{"formula": "UPt2Si2 (polycrystal, tetragonal)", "source": "experimental", "magnetic order": "antiferromagnetic"}
{"formula": "CeTiO3 (G-type)", "source": "experimental", "magnetic order": "antiferromagnetic"}
{"formula": "Mn (γ (fcc))", "source": "experimental", "magnetic order": "antiferromagnetic"}
{"formula": "MnCr2O4 (spinel, ferrimagnetic spiral below about 18 K)", "source": "experimental", "magnetic order": "ferrimagnetic"}
{"formula": "Sr2FeWO6 (B-site ordered perovskite)", "source": "experimental", "magnetic order": "antiferromagnetic"}
{"formula": "TbCo2Fe2B (2 K)", "source": "experimental", "magnetic order": "ferrimagnetic"}
{"formula": "Na5Co3F14 (chiolite type)", "source": "experimental", "magnetic order": "ferrimagnetic"}
{"formula": "Ni53Mn23.5Ga23.5 (polycrystal, 7M martensite, melt-spun ribbon annealed at 1073 K)", "source": "experimental", "magnetic order": "ferromagnetic"}
{"formula": "SrMnBi2 (I4/mmm, SrZnBi2 type)", "source": "experimental", "magnetic order": "antiferromagnetic"}
{"formula": "MgCr2O4 (spinel, helical, moments in (001) plane, tetragonally distorted below transition)", "source": "experimental", "magnetic order": "antiferromagnetic"}
{"formula": "TbPt2Si2", "source": "experimental", "magnetic order": "antiferromagnetic"}
{"formula": "URhGe (orthorhombic)", "source": "experimental", "magnetic order": "ferromagnetic"}